Laboratory data

| composition | superconducting temperature [K], experimental |
|---|---|
| TaS2 (P63/mmc, 2H) | 1 |
| TaSe2 | 0.15 |
| LuNiBC (double-layer borocarbide) | 2.9 |
| HgBa2Ca2Cu3O8 (oxygen-excess O8+delta, 0.18 interstitial O4 per Hg) | 135 |
| Bi1.6Pb0.4Sr1.8Ba0.2Ca2Cu2.2Ni0.8O10.083 (ceramic, pellet pressed at 1.1 GPa before sintering, measured at ambient pressure) | 93 |
| YBa2Cu3O7 (film, onset of diamagnetism, films contain minor secondary phases) | 90 |
| Pb0.60Tl0.40 | 5.9 |
| Tl2Ba2CuO6 (Tl-2201, nominal formula, Tl:Ba:Cu = 0.6:0.628:0.372) | 12.4 |
| YBa2Cu3O7 (orthorhombic, resistive midpoint, oxygen content nominal) | 92 |
| TlBa2Ca2Cu3O9 (nominal oxygen content) | 110 |
| Ti0.3Nb0.7 (Im-3m, bcc) | 9.7 |
| HgMo6S8 (monoclinic Mo2S3 type, synthesised at high pressure, not Chevrel phase) | 6.3 |
| MoN (cubic, onset, approximate) | 12.5 |
| Re0.5W0.5 (D8) | 5.12 |
| TlBa2Ca3Cu4O11 (nominal formula, oxygen content variable) | 125 |
| MgB2 (approximate value) | 40 |
| YBa2Cu3O7 (polycrystal, single-phase, by extrapolation) | 92.5 |
| YBa2(Cu0.985Co0.015)3O7 (ceramic, maximum negative slope of anomaly) | 94 |
| Y0.95Pr0.05Ba2Cu3O7 | 90 |
| Nb3Al0.81Ge0.19 (Pm-3n, Cr3Si type) | 17.6 |
| LaOs2 (Laves phase) | 6.5 |
| HgBa2CuO4 (Hg-1201, oxygen-excess O4+delta, formal Cu valence +2.02) | 71 |
| YBa2Cu3O7 (ceramic, orthorhombic, resistive midpoint; nominal oxygen content, 7±δ) | 92 |
| Mo6Se7Br (Chevrel phase) | 7.1 |
| W (single run, not the mean) | 0.015538 |
| SmBa2Cu3O7 (oxygen content approximate) | 93.5 |
| Nb5Mo35Re15Ru35Rh10 (P63/mmc, hcp) | 7.54 |
| La1.84Sr0.16CuO4 (maximum of the doping series, approximate composition) | 38 |
| Bi2Sr2CuO6 (approximate, nominal composition) | 9 |
| Be (extremely pure, ordinary pressure) | 0.026 |
| ZrRuAs (P-62m, Fe2P type) | 8 |
| Mo0.05Si0.25V0.70 (Pm-3n, A15) | 5.59 |